By experiment, one obtains for Si (amorphous, film, a-Si:H, hydrogenated amorphous Si, p-type, no intentional insulating layer, with Sm) a Schottky barrier for holes of 0.98 eV.
Measurements on InSb (p-type, with Au) yield a Schottky barrier for holes of 0.1 eV.
Measurements on Si ((111) face, type B epitaxial NiSi2, with NiSi2) yield a Schottky barrier for holes of 0.34 eV.
Measurements on CdTe (with W) yield a Schottky barrier for holes of 1.05 eV.
Measurements on CuInSe2 (effective barrier height, with Mo) yield a Schottky barrier for holes of 0.8 eV.
Measurements on GaAs (with Hf, 300 K) yield a Schottky barrier for holes of 0.68 eV.
By experiment, one obtains for Ge (film, no sulfur segregation, approximate, with NiGe, 298 K) a Schottky barrier for holes of 0.1 eV.
By experiment, one obtains for Si (p-type Si, usual value; regions of higher barrier coexisted, with PtSi) a Schottky barrier for holes of 0.24 eV.
Measurements on SiC (p-type, CVD W, with W) yield a Schottky barrier for holes of 1.89 eV.
Measurements on AlSb ((110) face, p-type, atomically clean surface, with Au, 300 K) yield a Schottky barrier for holes of 0.53 eV.
Measurements on C ((100) face, diamond, p-type, oxygen-terminated surface, 2 A Zr, with Zr) yield a Schottky barrier for holes of 0.9 eV.
Measurements on Si ((100) face, p-type, epitaxial, tentatively 6-fold interface, with NiSi2) yield a Schottky barrier for holes of 0.73 eV.
Measurements on InP (p-type, with Au) yield a Schottky barrier for holes of 0.86 eV.
Measurements on Si (p-type, with IrSi) yield a Schottky barrier for holes of 0.15 eV.
By experiment, one obtains for GaP (with Au, 300 K) a Schottky barrier for holes of 0.72 eV.
By experiment, one obtains for InP ((110) face, p-type, chemically etched surface, with Cu, 300 K) a Schottky barrier for holes of 0.85 eV.
By experiment, one obtains for GaAs ((100) face, 8e+16 carriers per cm³, p-type, Cd-doped, clean oxide-free surface, image-force corrected, with Ag, 298 K) a Schottky barrier for holes of 0.5 eV.
Measurements on GaAs (p-type, vacuum-cleaved surface, with Au, 300 K) yield a Schottky barrier for holes of 0.48 eV.
By experiment, one obtains for Ge (deduced from a Mn5Ge3/n-Ge diode, with Mn5Ge3) a Schottky barrier for holes of 0.1 eV.
By experiment, one obtains for GaAs ((110) face, p-type, atomically clean surface, with Cu, 77 K) a Schottky barrier for holes of 0.52 eV.
By experiment, one obtains for GaAs ((100) face, thin native oxide at interface, with Pd) a Schottky barrier for holes of 0.48 eV.
By experiment, one obtains for PbTe (p-type, with Cu) a Schottky barrier for holes of 0.12 eV.
By experiment, one obtains for Si (interface Fermi level relative to valence-band maximum, with Au) a Schottky barrier for holes of 0.32 eV.
Measurements on Si (p-type, with Ni) yield a Schottky barrier for holes of 0.45 eV.
By experiment, one obtains for WSe2 (extracted with tunnelling model assuming 1.3 eV gap, with Ni) a Schottky barrier for holes of 0.76 eV.
By experiment, one obtains for Si ((111) face, p-type, with PtSi) a Schottky barrier for holes of 0.22 eV.
By experiment, one obtains for GaSb (interface Fermi level above valence-band maximum, with Au) a Schottky barrier for holes of 0.07 eV.
Measurements on GaN (p-type, chemically cleaned, air-exposed, with Pd) yield a Schottky barrier for holes of 1.5 eV.
By experiment, one obtains for Ge (Fermi level above valence maximum at interface, from Schottky barrier data, with Au) a Schottky barrier for holes of 0.07 eV.
Measurements on SiC (P63mc, (0001) face, 4H, laterally homogeneous, extrapolated to n=1, with Ti) yield a Schottky barrier for holes of 1.99 eV.
By experiment, one obtains for Ge (with Al) a Schottky barrier for holes of 0.18 eV.
Measurements on SiC (P63mc, (0001) face, 4H, annealed at 300 C, ideality factor 1.29, with Au) yield a Schottky barrier for holes of 1.56 eV.